According to lab measurements, K2Co(SO4)2(H2O)6 (at 589 nm, least principal value) has a refractive index of 1.4807.

According to lab measurements, ZnSe (at 10000 nm, CVD material, 298 K) has a refractive index of 2.406.

According to lab measurements, CoSO4(H2O)6 (at 589 nm, along c) has a refractive index of 1.46.

In the laboratory, Cu(UO2)2(AsO4)2(H2O)8 (at 589 nm, metazeunerite, water content given as 5-8 H2O, along c) shows a refractive index of 1.63.

In the laboratory, Be3Al2Si6O18 (at 589 nm, beryl, flux-grown synthetic emerald, in the basal plane) shows a refractive index of 1.563.

According to lab measurements, Ca4Si3O10(H2O)2 (at 589 nm, trabzonite, middle principal value) has a refractive index of 1.634.

According to lab measurements, SiO2 (amorphous, at 578 nm, vitreous silica, type III silica, 299 K) has a refractive index of 1.459.

In the laboratory, Mn2NaSi3O8(OH) (at 589 nm, serandite, least principal value) shows a refractive index of 1.66.

According to lab measurements, PbMoO4 (at 589 nm, wulfenite, in the basal plane) has a refractive index of 2.405.

In the laboratory, CoSO4(H2O)7 (P21/c, at 589 nm, bieberite, least principal value) shows a refractive index of 1.475.

According to lab measurements, SiO2 (amorphous, film, at 633 nm, ion-beam sputtered, as deposited, 650.7 nm thick, lowest of nine deposition conditions) has a refractive index of 1.466.

According to lab measurements, H2O (at 6100 nm, ice, 180 K) has a refractive index of 1.19.